Laboratory data

Q: What density has been measured for Ti0.615V0.385 (bcc)?
A: 5.044 g/cm³.

Q: What density has been measured for IrB1.1 (approximate composition)?
A: 16.73 g/cm³.

Task: give the experimental result for Ca3(BO3)2 (R-3c).
Answer: density 3.1 g/cm³

Task: give the experimental result for NaCaAlF6(H2O) (P21/c, thomsenolite, specific gravity, average of two measurements).
Answer: density 2.981 g/cm³